composition, source, Abbe number
"SiO2 (amorphous, fused silica)", experimental, 67.82